Laboratory data

composition	elastic constant C12 (experimental) [GPa]
In (tetragonal, 293 K)	39.5
K (298 K)	3.15
LiF (293 K)	42.6
Be (hexagonal, adiabatic, 298 K)	27
NH4Cl (cubic)	9.7
Ni (adiabatic, 298 K)	150
Pt (Fm-3m, fcc, 298 K)	250.7
Y3Al5O12 (Ia-3d, garnet, Nd-doped)	111
Zn (hexagonal, adiabatic, 400 K)	35.8
NaNO2 (orthorhombic)	12.5
KH2PO4	-6.3
EuF2 (Fm-3m, fluorite, 77 K)	50.1
KCl (500 K)	7.2
H2 (solid, 4.2 K)	0.18
AlN (P63mc, wurtzite)	148.5
ZnSe (cubic, 298 K)	48.81
BaMgF4 (293 K)	28.7
Th (cubic, 298 K)	50.9
TeO2 (paratellurite, 298 K)	51.2
GaAs (2 K)	54.8
Zn (P63/mmc, hcp, 500 K)	35.1
TlAl(SO4)2(H2O)12 (298 K)	11.3
Si (cubic, adiabatic, 298 K)	64
Ni (Fm-3m, fcc, 298 K)	160
CdS (hexagonal, constant electric field)	58.1
GaSb (F-43m, zincblende)	40.23
SiO2 (α-quartz, adiabatic, constant field, 298 K)	7.04
SrF2 (4 K)	47.48
PbMoO4 (I41/a, 298 K)	68
W (298 K)	200
V (Im-3m, bcc, 300 K)	120.17
Mo (cubic, 273 K)	157.8